Values from experiment

formula, source, density [g/cm³]
Cu3SbS4 (famatinite), experimental, 4.66
"AuCl (orthorhombic, 298 K)", experimental, 7.6
Tl (one of several solid forms), experimental, 11.8
"ZnCO3 (R-3c, smithsonite, given as specific gravity)", experimental, 4.4
"CsMgCl3 (P63/mmc, hexagonal, CsNiCl3 type, directly measured density)", experimental, 3.07
Au0.850Ni0.150, experimental, 18.3
Ni (298 K), experimental, 8.944
"Tm (hcp, 298 K)", experimental, 9.32
Ag (native silver), experimental, 10
"Pt0.798Ir0.202 (polycrystal, annealed, Pt-20 wt% Ir)", experimental, 21.63
Zn (initial density of shock-compression sample), experimental, 7.14
KAl2(AlSi3O10)(OH)2 (muscovite), experimental, 2.81
NiCl2, experimental, 3.54
Ge (diamond-type), experimental, 5.32
CrN (fcc), experimental, 6.12
"Na2ZnSi3O8 (P21, monoclinic)", experimental, 2.94
"Dy (α, hexagonal, 298 K)", experimental, 8.56
"Si3N4 (α, 300 K)", experimental, 3.2
"Na6K2(Al6Si6O24)(SO4)(H2O)2 (pitiglianoite, directly measured)", experimental, 2.37
Mg2Si (300 K), experimental, 1.94
"Li7Pb2 (hexagonal, X-ray density)", experimental, 4.59
Ta (293 K), experimental, 16.64
"CaAl2Si2O8 (anorthite, from specific gravity; up to 10% albite)", experimental, 2.76
"Na (from specific gravity, 293 K)", experimental, 0.97